Measured properties

Experiments find that Mg2SiO4 (for O, 1548 to 1898 K) has an activation energy of diffusion of 89 kcal/mol.

Experiments find that Mo (for Mo) has an activation energy of diffusion of 113 kcal/mol.